Reported measurements

B (standard enthalpy of atomisation, 298 K) by measurement -> cohesive energy 582 kJ/mol
Na (Im-3m, bcc, enthalpy of sublimation) by measurement -> cohesive energy 108 kJ/mol
In by measurement -> cohesive energy 247 kJ/mol
Xe (Fm-3m, fcc, extrapolated to 0 K and zero pressure) by measurement -> cohesive energy 16 kJ/mol
Mg (enthalpy of atomisation) by measurement -> cohesive energy 148 kJ/mol
Te (enthalpy of atomisation) by measurement -> cohesive energy 211.7 kJ/mol
Mg (heat of sublimation at 25 C, 298 K) by measurement -> cohesive energy 146.5 kJ/mol
P4O6 (298 K) by measurement -> cohesive energy 4393.7 kJ/mol